Measured properties

Q: What piezoelectric coefficient e26 has been measured for BaMgF4 (isothermal, 293 K)?
A: -0.26 C/m².